Experimental results

## GdCo2 (Laves phase, for Co-Co)
Experimental results
bond length: 2.57 Å